Experimental results

## NaFePO4 (at 589 nm, least principal value)
Experimental results
refractive index: 1.676

## MgCl2 (at 589 nm, hexagonal, least principal value)
Experimental results
refractive index: 1.59

## Mg0.82Fe1.18SiO4 (Pnma, at 589 nm, olivine, natural mineral, minor Mn and Ca, least principal value)
Experimental results
refractive index: 1.752

## Ca2SiO4 (P21/c, at 589 nm, β (larnite), synthetic, least principal value)
Experimental results
refractive index: 1.715

## Pr2(SO4)3(H2O)8 (at 589 nm, least principal value)
Experimental results
refractive index: 1.5392

## Zn2SnO4
Experimental results
refractive index: 2

## Mg2B12O20(H2O)15 (at 589 nm, in the basal plane)
Experimental results
refractive index: 1.5081

## Cr (at 8060 nm, 298 K)
Experimental results
refractive index: 11.81

## InP (at the band gap energy)
Experimental results
refractive index: 3.45

## Sn (at 486 nm)
Experimental results
refractive index: 0.97

## CaMn4Si5O15 (at 589 nm, rhodonite, least principal value)
Experimental results
refractive index: 1.729

## C (at 546 nm, α-graphite, along c)
Experimental results
refractive index: 1.81

## ZrSiO4 (I41/amd, at 589 nm, zircon, non-metamict, in the basal plane)
Experimental results
refractive index: 1.926

## NaHSO3 (single listed value)
Experimental results
refractive index: 1.526

## As2S3 (at 589 nm, orpiment, least principal value)
Experimental results
refractive index: 2.4

## KBr
Experimental results
refractive index: 1.564

## SiO2 (at 589 nm, quartz, amethyst, in the basal plane)
Experimental results
refractive index: 1.544

## BiOF (P4/nmm, at 589 nm, zavaritskite, in the basal plane)
Experimental results
refractive index: 2.213

## KF (cubic)
Experimental results
refractive index: 1.352

## Hg2ClO (C2/c, at 589 nm, terlinguaite, greatest principal value)
Experimental results
refractive index: 2.66

## FeF2 (at 589 nm, tetragonal, along c, 298 K)
Experimental results
refractive index: 1.524

## Mg3Si2O5(OH)4 (Cm, at 589 nm, antigorite, greatest principal value)
Experimental results
refractive index: 1.57

## HfO2 (film)
Experimental results
refractive index: 1.9

## CaAl2Si3O10(H2O)3 (at 589 nm, scolecite, middle principal value)
Experimental results
refractive index: 1.519

## K2Ca4Al8(PO4)8(OH)10(H2O)9 (at 589 nm, englishite, middle principal value)
Experimental results
refractive index: 1.572

## Fe (at 387.5 nm)
Experimental results
refractive index: 2.12

## BaTiO3 (at 589.3 nm, constant from 20 to 105 C, 298 K)
Experimental results
refractive index: 2.368

## FeCl2 (at 589 nm, lawrencite)
Experimental results
refractive index: 1.57

## Pb3Sb(OH)6SO4AsO4(H2O)3 (at 589 nm, greatest principal value)
Experimental results
refractive index: 1.801

## MgCO3(H2O)5 (at 589 nm, greatest principal value)
Experimental results
refractive index: 1.508

## LiI (Eu-doped, Li-6 isotope)
Experimental results
refractive index: 1.96

## LiNbO3 (long-wavelength limit, in the basal plane)
Experimental results
refractive index: 2.214